Experimental results

Researchers measured FeBr3 (298 K) and found that its heat capacity is 96.9 J/(mol K).
Researchers measured ZrN (298 K) and found that its heat capacity is 40.27 J/(mol K).